[measured] KCl (cF8): unit cell = a = 6.29 Å
[measured] NaAl3Si3O10(OH)2 (paragonite, natural sample, minor K, Ca, Fe): unit cell = b = 8.9 Å
[measured] NdHg (A2, ordered as B2): unit cell = a = 3.77 Å
[measured] BaFe12O19 (P63/mmc, magnetoplumbite, along c, 298 K): unit cell = c = 23.19 Å
[measured] V3Fe5Si2 (I-43m, χ, α-Mn type): unit cell = a = 8.84 Å
[measured] KTi3TaO9 (orthorhombic, KTi3NbO9 type): unit cell = a = 6.39 Å, b = 3.79 Å, c = 14.88 Å
[measured] La0.7Sr0.3Co0.7Mn0.3O3 (powder, rhombohedral perovskite, hexagonal axes, oxygen content 3-delta): unit cell = a = 5.45 Å, c = 13.33 Å
[measured] PdO (tetragonal): unit cell = a = 3.04 Å
[measured] Pr (P63/mmc, α, 298 K): unit cell = a = 3.67 Å
[measured] CaBe(PO4)F (herderite): unit cell = b = 7.7 Å, c = 9.82 Å
[measured] Dy2(SO4)3 (orthorhombic): unit cell = a = 12.68 Å
[measured] Li (β): unit cell = a = 3.51 Å